{"formula": "Mo", "source": "measured", "work function [eV]": 4.48}